Nickel nitride (Ni₃N) is a metal (E_g = 0 eV).

What is the band gap of NiTi? It has none, as it is a metal.